Experimental results

When Si (low temperature) is measured, the static permittivity is 11.7.
Researchers measured Al2O3 (sapphire, at 35 GHz, along c, 296 K) and found that its static permittivity is 11.582.
When SiO2 (quartz, at 1 kHz, along c, 293 K) is measured, the static permittivity is 4.5.
Researchers measured BaNi2Al0.86Fe15.14O27 (polycrystal, W-type hexaferrite, at 9.5 GHz, isotropic sample, 298 K) and found that its static permittivity is 15.1.
When La3Ga5.5Nb0.5O14 (langanite, along a) is measured, the static permittivity is 20.09.
When BaTiO3 (at 3 GHz) is measured, the static permittivity is 1200.
When BaO (298 K) is measured, the static permittivity is 37.4.
Researchers measured Mg4Nb1.9375V0.0625O9 (ceramic, ordered corundum-type, at microwave frequencies) and found that its static permittivity is 11.6.
When SrCO3 (Pnma, strontianite, at 1 MHz) is measured, the static permittivity is 8.85.
When TiO2 (P42/mnm, film, rutile, 20-200 nm ECR-CVD film on silicon) is measured, the static permittivity is 60.
Researchers measured Pb(Zr0.53Ti0.47)O3 (film, clamped eps33, sputtered polycrystalline film on Si) and found that its static permittivity is 200.
When AgCN (at 10 kHz, 293 K) is measured, the static permittivity is 5.6.
Researchers measured Cd3As2 (I41cd, α, tetragonal) and found that its static permittivity is 42.
When MnTa2O6 (ceramic, microwave frequency) is measured, the static permittivity is 20.3.
Researchers measured Hf0.248Zr0.752TiO4 (ceramic, low-temperature form, at 7.94 MHz, 98% dense) and found that its static permittivity is 41.5.
Researchers measured Na0.43Ca0.57Al1.57Si2.43O8 (plagioclase, radio frequency, natural sample) and found that its static permittivity is 6.61.
When Li2SO4(H2O) (monoclinic, class 2, K22, constant stress, along b, 298 K) is measured, the static permittivity is 10.3.
Researchers measured Ba2NaNb5O15 (clamped, along b, 296 K) and found that its static permittivity is 227.
Researchers measured LiTaO3 (clamped, Z-cut, along c) and found that its static permittivity is 43.
When Al2O3 (at 50 Hz, typical commercial dielectric, 293 K) is measured, the static permittivity is 9.
Researchers measured ZnO and found that its static permittivity is 8.3.
Researchers measured BN (hexagonal, in the basal plane, 300 K) and found that its static permittivity is 7.04.
Researchers measured LaTiTaO6 (ceramic, microwave frequency) and found that its static permittivity is 24.4.
Researchers measured Ba2Sr2Sm2Ti7Ta3O28.5 (ceramic, microwave frequency) and found that its static permittivity is 111.
Researchers measured Ca12Al14O33 (amorphous, film, 150 nm gate insulator film, 298 K) and found that its static permittivity is 12.
Researchers measured Al2O3 (film, low-frequency, as-deposited ALD film on (100) Si, 298 K) and found that its static permittivity is 8.
Researchers measured NaCl (Fm-3m, rock salt, slowly varying field) and found that its static permittivity is 5.85.
When Ba2Ti9O20 (ceramic, microwave, dielectric resonator ceramic) is measured, the static permittivity is 40.
Researchers measured Pb(Zn0.3333Nb0.6667)0.92Ti0.08O3 ([001]C-poled, clamped (constant strain), along c) and found that its static permittivity is 984.
When SnO2 (tetragonal, in the basal plane) is measured, the static permittivity is 14.
Researchers measured NH4H2PO4 (45° Z-cut, along c, 293 K) and found that its static permittivity is 15.
When BN (amorphous, film, at 100 kHz, 3 nm thick film) is measured, the static permittivity is 1.78.